composition & method & refractive index \\
\hline
Na2Ca2Si3O9 (at 589 nm, least principal value) & experiment & 1.595 \\
ZnAl2O4 (Fd-3m, at 589 nm, gahnite) & experiment & 1.78 \\
MgCl2 (at 589 nm) & experiment & 1.675 \\
Be2SiO4 (at 589 nm, phenakite, in the basal plane) & experiment & 1.654 \\
CdTe (at 1000 nm, cubic (-43m)) & experiment & 2.845 \\
Ce2Pt3(CN)12(H2O)18 (at 589 nm, least principal value) & experiment & 1.65 \\
Ba2NaNb5O15 (at 633 nm, mm2, least principal value) & experiment & 2.221 \\
CaF2 (polycrystal, at 10600 nm, fluorite) & experiment & 1.28 \\
KSn2Li3Si12O30 (P6/mcc, at 589 nm, brannockite, in the basal plane) & experiment & 1.567 \\
PbO (P4/nmm, at 589 nm, litharge, in the basal plane) & experiment & 2.64 \\
PbO (at 670.8 nm, tetragonal (litharge), in the basal plane, 298 K) & experiment & 2.665 \\
Pb4(SO4)(CO3)2(OH)2 (P21/c, at 589 nm, leadhillite, greatest principal value) & experiment & 2.01 \\
Ca2Al2.86Fe0.14Si3O13H (Pnma, at 589 nm, zoisite, natural, minor impurities, middle principal value) & experiment & 1.7021 \\
MnCO3 (R-3c, at 589 nm, rhodochrosite, mean of the principal indices) & experiment & 1.71 \\
NH4HCO3 (at 589 nm, teschemacherite, middle principal value) & experiment & 1.5358 \\
Na2HPO4(H2O)7 (at 589 nm, monoclinic) & experiment & 1.4424 \\